Experimental results

Experiment gives DyFeO3 (for Fe, 4.2 K) a hyperfine field of 554 kOe.
Experiment gives Ca2Fe2O5 (tetrahedral site, for Fe, 295 K) a hyperfine field of 429 kOe.
Experiments find that Mn0.2Zn0.8Fe2O4 (B site, fitted pattern 2, in 50 kOe applied field, for Fe, 30 K) has a hyperfine field of 408 kOe.
Experiments find that Mn2CoSn (Pm-3m, B2 (disordered), component of broad field distribution, disordered alloy, for Sn, 50 K) has a hyperfine field of 180 kOe.
Experiments find that Li0.5Fe2.5O4 (ordered, Fe3+, for Fe, 298 K) has a hyperfine field of 508 kOe.
Experiment gives EuCd6 (for Eu, 0.83 K) a hyperfine field of 240 kOe.
Experiment gives Mn3(Fe(CN)6)2 (for Fe, 4.2 K) a hyperfine field of 195 kOe.
Experiment gives Ho0.40Lu0.60 (low temperature, in 37.2 kOe applied field, for Lu) a hyperfine field of 128 kOe.
Experiments find that Fe3O4 (Fd-3m, inverse spinel, tetrahedral A site, Fe3+, for Fe, 200 K) has a hyperfine field of 510 kOe.
Experiment gives Gd2Ni17 (second of two components, for Gd, 4.2 K) a hyperfine field of 115 kOe.
Experiments find that Cu2MnSnS4 (for Sn, 1.6 K) has a hyperfine field of 12 kOe.
Experiments find that Fe79P5B16 (amorphous, average of field distribution, epsilon1-type short-range order, for Fe, 300 K) has a hyperfine field of 256 kOe.
Experiments find that RbFeSe2 (low temperature, for Fe) has a hyperfine field of 216 kOe.
Experiment gives CrI3 (transferred field at 129I nucleus, for I, 21 K) a hyperfine field of 25 kOe.
Experiments find that Fe2TeO6 (P42/mnm, trirutile, Fe3+ site, saturation value, for Fe) has a hyperfine field of 520 kOe.
Experiment gives Fe (dilute Mn impurity in host, for Mn) a hyperfine field of 228 kOe.
Experiment gives FeTiO3 (ilmenite, for Fe, 4.2 K) a hyperfine field of 45 kOe.
Experiment gives Fe3O4 (film, magnetite, lower-field sextet, laser-treated steel surface B1, for Fe, 298 K) a hyperfine field of 460 kOe.
Experiment gives Fe3O4 (magnetite, tetrahedral A site, natural near-stoichiometric magnetite in ore, for Fe) a hyperfine field of 487 kOe.
Experiment gives KFeF4 (for Fe, 4.2 K) a hyperfine field of 540 kOe.
Experiment gives Fe2.85Mn0.15Si (A,C site, for Fe, 77 K) a hyperfine field of 210 kOe.
Experiments find that Fe2.75Cr0.25O4 (Fd-3m, spinel, tetrahedral Fe3+, for Fe, 298 K) has a hyperfine field of 488 kOe.
Experiments find that Ni (at dilute Sb impurity (1%) in nickel, for Sb, 80 K) has a hyperfine field of 75 kOe.
Experiments find that MnSn (for Sn, 77 K) has a hyperfine field of 125 kOe.
Experiment gives Fe3O4 (film, magnetite, higher-field sextet, laser-treated steel surface B1, for Fe, 298 K) a hyperfine field of 490 kOe.
Experiments find that Y2FeSbO7 (Fd-3m, pyrochlore, for Fe) has a hyperfine field of 400 kOe.
Experiments find that Fe2.2C (ε'-carbide, hexagonal, magnetic component, catalytically synthesized at 400 C, for Fe) has a hyperfine field of 173 kOe.
Experiments find that KMn0.99Fe0.01F4 (for Fe, 1.6 K) has a hyperfine field of 481 kOe.
Experiment gives Fe2MnSi (B site, for Fe, 77 K) a hyperfine field of 220 kOe.
Experiments find that Fe2(SO4)3 (monoclinic, Fe(1) site, for Fe, 27.9 K) has a hyperfine field of 207 kOe.
Experiment gives La0.6Sr0.4FeO3 (R-3c, rhombohedral, Fe(3-x)+ sextet 2, oxygen-deficient, quenched in CO/CO2 10:90, for Fe, 130 K) a hyperfine field of 523 kOe.
Experiments find that Fe5C2 (χ, site with largest field, for Fe, 298 K) has a hyperfine field of 218 kOe.